Laboratory data

- SnI4: melting point (measured) 417.7 K
- Np (I): melting point (measured) 910 K
- Sn: melting point (measured) 505.7 K
- KAlSi3O8: melting point (measured) 1473 K
- Tc: melting point (measured) 2428 K
- NaNCS (orthorhombic): melting point (measured) 580.7 K
- BiSbTe3 (PbI2-doped): melting point (measured) 875 K
- Ba3Si4 (incongruent, peritectic temperature): melting point (measured) 1307 K
- Zn (hexagonal): melting point (measured) 693 K
- H2Se: melting point (measured) 209.15 K
- NaH2PO4(H2O)2 (orthorhombic): melting point (measured) 330.4 K
- CsBO2 (in O2 atmosphere): melting point (measured) 989.7 K
- GeCl4: melting point (measured) 221.6 K
- SnSe (β): melting point (measured) 1146 K
- ZrO2 (cubic fluorite): melting point (measured) 2988 K
- Cu7Gd2 (incongruent, peritectic): melting point (measured) 1143 K
- UN (Fm-3m, rock-salt, under 3.5 atm): melting point (measured) 3123 K
- Ca4Si2O7F2: melting point (measured) 1683 K
- Bi2S3: melting point (measured) 1036 K
- RbF (cubic): melting point (measured) 1071 K
- BeO (ceramic): melting point (measured) 2839 K
- Te (trigonal): melting point (measured) 723 K
- I2: melting point (measured) 387.1 K
- Zr (IPTS-68 scale): melting point (measured) 2128 K
- PbMoO4 (I41/a, scheelite): melting point (measured) 1333 K
- XeF6 (solid): melting point (measured) 322.63 K
- Y3Al5O12: melting point (measured) 2230 K
- Mg2Ge (Fm-3m, antifluorite): melting point (measured) 1388 K
- UO2 (cubic): melting point (measured) 3113 K
- MgCl2 (trigonal): melting point (measured) 987 K
- PtSb2 (Pa-3, pyrite, congruent): melting point (measured) 1499 K
- LiInSe2: melting point (measured) 1188 K